Reported measurements

composition, source, refractive index
"SiO2 (amorphous, film, CVD from SiH4 + O2 at 450 C, contains hydrogen)", measured, 1.44
"MgAl2O4 (Fd-3m, at 589.3 nm, spinel)", measured, 1.727
"Be4Si2O7(OH)2 (at 589 nm, bertrandite, greatest principal value)", measured, 1.611
ZrSiO4 (zircon), measured, 2
"NH4Cl (at 589 nm, α)", measured, 1.6422
"As2S3 (amorphous, at 10000 nm)", measured, 2.3807
"NH4IO3 (III, orthorhombic, along b, 298 K)", measured, 1.785
"HBO2 (at 589 nm, metaborite, isometric)", measured, 1.618
"PbO (film, at 550 nm, sputtered film)", measured, 2.6
"GdF3 (film, at 400 nm)", measured, 1.55
CsI (at 5000 nm), measured, 1.72
"SbI3 (lithium light, in the basal plane)", measured, 2.78
"Tl2Zn(SO4)2(H2O)6 (at 656 nm, monoclinic, least principal value)", measured, 1.5895
"K2U6O19(H2O)11 (at 589 nm, compreignacite, middle principal value)", measured, 1.798
"NaAlSi3O8 (at 589 nm, high-temperature albite, greatest principal value)", measured, 1.534
"BaCa2(CO3)2F2 (at 589 nm, least principal value)", measured, 1.5